Bandgap
- CuAgZnSnS₄: 1.4 eV
- ErMo₆S₈: 0 eV